Reported measurements

formula & method & band gap [eV] \\
\hline
RbF & experiment & 10.4 \\
Zn2SiO4 (host lattice of Mn-doped phosphor) & experiment & 5.5 \\
SiC (P63mc, 6H, indirect, exciton energy gap (exciton binding energy not added), 4 K) & experiment & 3.02 \\
GaN (F-43m, film, zincblende, film on MgO, Varshni fit extrapolated to 0 K, photoreflectance, 0 K) & experiment & 3.3 \\
P (black phosphorus, direct, approximate value) & experiment & 0.3 \\
Li2In2GeS6 (monoclinic) & experiment & 3.45 \\
AgIn(WO4)2 & experiment & 3.12 \\
GaP (extrapolated to 0 K, 0 K) & experiment & 2.34 \\
In0.52Al0.48As (film, LPE layer on InP, 300 K) & experiment & 1.55 \\
CdSe (hexagonal) & experiment & 1.7 \\
BiOF & experiment & 3.64 \\
Cd0.8Zn0.2Te (298 K) & experiment & 1.6 \\
InAs0.09Sb0.91 (300 K) & experiment & 0.14 \\
Bi3O4Cl & experiment & 2.8 \\
La2Sn2O7 (Fd-3m, pyrochlore) & experiment & 4.3 \\
CdSiP2 (I-42d, chalcopyrite, 300 K) & experiment & 2.1 \\